Task: give the experimental result for Al (99.95%, commercial electric grade, 78 K).
Answer: resistivity 0.4 μΩ cm